Values from experiment

- BiIn2 (β): superconducting temperature (experimental) 5.65 K
- LaAg: superconducting temperature (experimental) 0.9 K
- LuMo6S8 (PbMo6S8 type): superconducting temperature (experimental) 2.2 K
- Mo0.60Re0.395 (composition approximate): superconducting temperature (experimental) 10.6 K
- Ag4Sn (hexagonal): superconducting temperature (experimental) 0.1 K
- TlMg (half of normal resistance lost): superconducting temperature (experimental) 2.7 K
- YBa0.5Sr1.5Cu3O7 (approximate): superconducting temperature (experimental) 78 K
- Nb3Sn (Pm-3n, film, A15, ordered film, 0.32 um, residual resistivity 23 uohm cm): superconducting temperature (experimental) 17.8 K
- SN (polythiazyl (SN)x): superconducting temperature (experimental) 0.26 K
- Nb0.9Rh1.1 (A3-oP4 (AuCd type)): superconducting temperature (experimental) 3.07 K
- Pr0.1Eu0.9Ba2Cu3O7: superconducting temperature (experimental) 82 K
- YbBa2Cu4O8 (Cmmm, 124, maximum Tc): superconducting temperature (experimental) 80 K
- Pd1.5Te2 (P-3m1, C6, unannealed): superconducting temperature (experimental) 1.87 K
- Bi2Sr2CaCu2O8.195 (ceramic, onset, oxygen content estimated from resistivity): superconducting temperature (experimental) 62 K
- CoTi2 (E9_3): superconducting temperature (experimental) 3.44 K
- Hg (solid, approximate, resistance drop): superconducting temperature (experimental) 4.2 K
- UNi2Al3: superconducting temperature (experimental) 1 K
- YBa2Cu3O6.9 (zero resistance): superconducting temperature (experimental) 91 K
- MoSr2YCu2O8 (P4/mmm, polycrystal, 1212-type tetragonal, Meissner onset, oxygen content 8-delta, sample about 90% single-phase): superconducting temperature (experimental) 38 K
- SrPt3P (P4/nmm, antiperovskite-based tetragonal): superconducting temperature (experimental) 8.4 K
- Ir0.987W0.013: superconducting temperature (experimental) 0.107 K
- CaC6 (graphite intercalation compound): superconducting temperature (experimental) 11.5 K
- Li0.9Mo6O17 (approximate value): superconducting temperature (experimental) 2 K
- Ce2PdIn8 (powder): superconducting temperature (experimental) 0.64 K